formula	volume thermal expansion coefficient (experimental) [10⁻⁶/K]
Rb (bcc, solid near melting point)	270
RbI (fcc, 300 K)	117
LiI (mean over range, 89 to 194 K)	141
MgCO3 (R-3c, magnesite, 500 K)	41